Measured properties

Researchers measured FeNiCoMn (polycrystal) and found that its shear modulus is 77 GPa.

When In (I4/mmm, A6 (tetragonal)) is measured, the shear modulus is 3.63 GPa.

When Al (Fm-3m, fcc) is measured, the shear modulus is 26.6 GPa.

When Dy (isotropic aggregate, extrapolated to 0 K, averaged literature data, 0 K) is measured, the shear modulus is 27.16 GPa.

Researchers measured Au (Fm-3m, fcc, 293 K) and found that its shear modulus is 27.6 GPa.

Researchers measured Al23O27N5 (ceramic, AlON) and found that its shear modulus is 135 GPa.

Researchers measured (ZrO2)0.88(Y2O3)0.12 (Fm-3m, fluorite, Hill average from single-crystal constants, 298 K) and found that its shear modulus is 85.4 GPa.

When Mo (Hill average from single-crystal stiffnesses, 300 K) is measured, the shear modulus is 122.9 GPa.

Researchers measured InP (F-43m, zincblende, isotropic polycrystal average) and found that its shear modulus is 36.5 GPa.

When Pd (averaged experimental value referred to 0 K, 0 K) is measured, the shear modulus is 50.99 GPa.

When Mo is measured, the shear modulus is 125.6 GPa.

When Al is measured, the shear modulus is 26.6 GPa.

Researchers measured ZnSe (polycrystal, CVD material, treated as isotropic) and found that its shear modulus is 27.4 GPa.

When Al (wire) is measured, the shear modulus is 26.683 GPa.

When CaF2 (Hill average of single-crystal constants, 273.1 K) is measured, the shear modulus is 43.1 GPa.

When Ge is measured, the shear modulus is 54.8 GPa.

Researchers measured SrF2 (Fm-3m, fluorite, Hill average of single-crystal constants, 295 K) and found that its shear modulus is 34.91 GPa.

When Al (along [100]) is measured, the shear modulus is 28.4 GPa.

Researchers measured Fe and found that its shear modulus is 77.2 GPa.

When SrTiO3 (perovskite, isotropic aggregate) is measured, the shear modulus is 117 GPa.

When GaSb (F-43m, zincblende, on (111) plane, derived from elastic constants, along in (111) plane) is measured, the shear modulus is 30.43 GPa.

Researchers measured Au (fcc, commercial purity) and found that its shear modulus is 28 GPa.

Researchers measured Si (torsional modulus of (001) crystal) and found that its shear modulus is 80 GPa.

When Al2O3 (ceramic, 99.5% pure, 298 K) is measured, the shear modulus is 152 GPa.